Reported measurements

S (native sulfur) | experimental | density 2.07 g/cm³
SiC (ceramic, 6H, hot-pressed SiC-N grade, minor sintering additives, about 0.6 wt% O, 298 K) | experimental | density 3.22 g/cm³